Reported measurements

formula, source, linear thermal expansion coefficient [10⁻⁶/K]
"Al2O3 (ceramic, 99.5% Al2O3 ceramic, 298 to 573 K)", measured, 6.8
TiAl (γ), measured, 10
"Ta2O5 (amorphous, film)", measured, 3.6
"Na8(Al6Si6O24)Cl2 (sodalite, cubic, 473 to 773 K)", measured, 15